compound, source, transition pressure [GPa]
"CdGeAs2 (I-42d, chalcopyrite, rising pressure, to unidentified high-pressure phase, p-type, 298 K)", experimental, 5.9
"SbCl3 (I, to phase II, 323 K)", experimental, 0.35
"H2O (ice Ih, to ice III, at triple point with liquid, 250.85 K)", experimental, 0.209
"Si (Fd-3m, cubic diamond (Si I), to metallic beta-Sn structure (Si II), on compression, nearly hydrostatic, 298 K)", experimental, 11.3
"Ba (to Ba-II, 300 K)", experimental, 5.5
"Bi (Bi V (distorted bcc), to Bi VI (bcc), 298 K)", experimental, 7.67
"ZnSe (F-43m, zinc-blende, to NaCl structure, 298 K)", experimental, 13.5
"Si (I41/amd, beta-tin, to orthorhombic Imma structure, 298 K)", experimental, 13.2
"Cs (to Cs-VI, 300 K)", experimental, 72
NaCl, experimental, 30
"GaPO4 (to a new high-pressure form, approximate, 723 K)", experimental, 5.5
"H2O (ice Ih, to ice II or III, at Ih-II-III triple point, 238.45 K)", experimental, 0.213
"CuCrO2 (R-3m, polycrystal, delafossite, onset, to unidentified high-pressure phase)", experimental, 24.5
"CaCO3 (R-3c, calcite, to aragonite, 298 K)", experimental, 0.3825
"SrTe (Fm-3m, B1, to B2 (CsCl) structure)", experimental, 12
"YH3 (hexagonal (hcp metal sublattice), to fcc metal sublattice, onset of wide intermediate region)", experimental, 11
"NaZnF3 (perovskite, to post-perovskite (CaIrO3-type), 1273 K)", experimental, 16
"Bi (Bi I, trigonal, to monoclinic Bi II, 298 K)", experimental, 2.55
"Fe2TiO4 (cubic spinel, to tetragonal, approximate)", experimental, 8
"YH3 (hcp, to fcc structure)", experimental, 12
"Rb (tI4-Sn type (Rb-V), to oC16-Cs type (Rb-VI), 298 K)", experimental, 48
"Ba (I, to Ba II, 298 K)", experimental, 5.53
"HgTe (F-43m, zincblende, to cinnabar)", experimental, 1.6
"Cu9S5 (digenite, to djurleite structure, approximate value, 298 K)", experimental, 1